Measured properties

Q: What refractive index has been measured for Mg2SiO4 (at 589 nm, forsterite, mineral, 0-10 mol% fayalite, greatest principal value)?
A: 1.7.

Task: give the experimental result for InSb (region of no absorption).
Answer: refractive index 4